Reported measurements

| compound | superconducting temperature [K], lab-measured |
|---|---|
| NbN (bulk, highest value) | 15 |
| PrRu4As12 (filled skutterudite) | 2.4 |
| NbN (Fm-3m, B1, tunnelling sample, below bulk value) | 14 |
| Nb3Ge (Pm-3n, film, A-15, before irradiation) | 22 |
| Zr70Pd30 (amorphous) | 2.5 |
| Tl2Ba2Ca2Cu3O10 (Tl-2223, oxygen content nominal) | 130 |
| Mo3Ir2C (cubic) | 1.8 |
| Mo5SiB2 (I4/mcm, Mo5SiB2 type (T2 phase)) | 5.6 |
| Ba2YCu3O7 (onset, approximate) | 95 |
| Nb3Al (Pm-3n, Cr3Si type, maximum, cast alloy annealed at 800 C for 1 h) | 18 |
| In0.11WO3 | 2.8 |
| La (Fm-3m, β, fcc) | 6 |
| ThSi2 (α) | 3.2 |
| Bi2Sr2Ca3Cu4O12 (film, n = 4, zero resistance, oxygen content nominal) | 84 |
| Ti2InN (P63/mmc, polycrystal, Cr2AlC type) | 7.3 |
| DyBa2Cu3O7 (film, MBE film on (100) substrate printed as Zr) | 87 |